{"formula": "CsBr (at 10000 nm, cubic)", "source": "measured", "refractive index": 1.66}